Values from experiment

Experiment gives Li3Hg (BiF3 type (D03)) a unit cell of a = 6.56 Å.
Experiments find that KH2PO4 (tetragonal, point group -42m) has a unit cell of c = 6.98 Å.
Experiment gives Fe2O3 (R-3c, powder, hematite, natural sample) a unit cell of a = 5.04 Å.
Experiments find that K4Sn2Se6 (triclinic) has a unit cell of a = 8.62 Å.
Experiment gives Li0.951Ni0.895Co0.101Fe0.053O2 (R-3m, α-NaFeO2 type) a unit cell of a = 2.88 Å, c = 14.2 Å.
Experiment gives Ni(OH)2(H2O)0.75 (α) a unit cell of a = 3.08 Å, c = 23.45 Å.
Experiment gives Al4CoNi2 (Ia-3d, Ga4Ni3 type) a unit cell of a = 11.4 Å.
Experiments find that Sr (P63/mmc, hcp, 521 K) has a unit cell of a = 4.32 Å, c = 7.06 Å.
Experiments find that Ni2MnGa (Fm-3m, austenite) has a unit cell of a = 5.78 Å.
Experiment gives LiK2AlP2 (orthorhombic) a unit cell of a = 6.15 Å, b = 14.66 Å, c = 6.1 Å.
Experiments find that Gd2(SO4)3(H2O)8 (monoclinic) has a unit cell of a = 13.54 Å, b = 6.77 Å, c = 18.3 Å.
Experiment gives Li3Sb (P63/mmc, hexagonal Na3As (D0_18) type, high-temperature modification) a unit cell of a = 4.71 Å, c = 8.33 Å.